[experimental] GeBr4: melting point = 26 °C
[experimental] As (rhombohedral, at 28 atm): melting point = 817 °C